According to lab measurements, O2 (Pm-3n, γ, cubic) has a heat of fusion of 0.4448 kJ/mol.
In the laboratory, BeF2 shows a heat of fusion of 4.728 kJ/mol.
According to lab measurements, Si (crystalline) has a heat of fusion of 50 kJ/mol.
In the laboratory, Bi (R-3m, α-As type) shows a heat of fusion of 11.297 kJ/mol.
According to lab measurements, SnBr2 has a heat of fusion of 18 kJ/mol.
In the laboratory, CaSiO3 (wollastonite, metastable melting at 1770 K) shows a heat of fusion of 62 kJ/mol.
According to lab measurements, Sn has a heat of fusion of 6.99 kJ/mol.
According to lab measurements, Hg (R-3m, A10) has a heat of fusion of 2.3 kJ/mol.
In the laboratory, Sn shows a heat of fusion of 6.98 kJ/mol.
In the laboratory, KNO3 shows a heat of fusion of 10.82 kJ/mol.
In the laboratory, Fe shows a heat of fusion of 13.5 kJ/mol.
In the laboratory, Bi (trigonal) shows a heat of fusion of 10.89 kJ/mol.